compound, source, magnetic order
HoB4, experimental, antiferromagnetic
ZnCr2O4 (normal spinel), experimental, antiferromagnetic
"Ce2NiCrO6 (hydrothermal, orthorhombic, from room-temperature hysteresis, 298 K)", experimental, ferromagnetic
VI3 (R-3), experimental, ferromagnetic
DyFeO3 (orthorhombic orthoferrite), experimental, antiferromagnetic
BiFeO3 (spin cycloid in bulk and lightly strained films), experimental, antiferromagnetic
"MnAl (τ, ordered face-centred tetragonal, near-stoichiometric composition, metastable, face-centred cell)", experimental, ferromagnetic
TbNiO3 (orthorhombic), experimental, antiferromagnetic
"Fe2O3 (R-3c, hematite (α), below Morin transition at 264 K; weakly ferromagnetic above it)", experimental, antiferromagnetic
"Ho2Ir2O7 (Fd-3m, pyrochlore)", experimental, antiferromagnetic
"Tm2V2O7 (Fd-3m, pyrochlore)", experimental, ferrimagnetic
Ni0.7Co0.3O (4.2 K), experimental, antiferromagnetic
CoBr2(H2O)2 (4.2 K), experimental, antiferromagnetic
"MnO (rocksalt, type II)", experimental, antiferromagnetic
FeCO3 (with weak ferromagnetism reported), experimental, antiferromagnetic
"CrSBr (film, exfoliated bilayer, antiferromagnetic between layers)", experimental, antiferromagnetic